Reported measurements

compound, source, band gap [eV]
KTaO3 (powder), lab-measured, 3.6
"TaS3 (monoclinic, Peierls (CDW) gap, low-temperature state below 160 K, resistivity vs temperature)", lab-measured, 0.2
"AlAs (minimum gap, Varshni fit extrapolated to 0 K, 0 K)", lab-measured, 2.2
NiO (probably from optical gap), lab-measured, 4.2
"Ca2Sn (from conductivity slope or optical absorption edge, not stated which, 298 K)", lab-measured, 0.9
CdTe (0 K), lab-measured, 1.6
"P (monolayer, phosphorene (black phosphorus), monolayer, electronic gap, scanning tunneling spectroscopy)", lab-measured, 2.0
In0.7Ga0.3As (300 K), lab-measured, 0.6
"BaTiO3 (perovskite, approximate, undoped)", lab-measured, 3.2
"CdS (hexagonal, direct)", lab-measured, 2.5
"TiO2 (P42/mnm, rutile, indirect)", lab-measured, 3.0
"GaAs (low-temperature limit of experimental data, 0 K)", lab-measured, 1.5
"CdTe (F-43m, sphalerite, direct, 300 K)", lab-measured, 1.6
"BP (F-43m, zincblende, indirect, approximate)", lab-measured, 2.0
"CdTe (conduction-band minimum at Gamma, 298 K)", lab-measured, 1.4
CeO2, lab-measured, 3.2